Energy gap
- K3Ta3Si2O13: 4.1 eV
- KTa0.5Nb0.5O3: 3.6 eV